Measured properties

| formula | density [g/cm³], experimental |
|---|---|
| CaCO3 (aragonite, specific gravity, rounded) | 2.9 |
| Mn3Al2(SiO4)3 (Ia-3d, spessartine, approximate, near-pure mineral, from specific gravity) | 4.18 |
| TiO2 (P42/mnm, rutile, calculated from X-ray cell, 298 K) | 4.25 |
| SF6 (77.95 K) | 2.863 |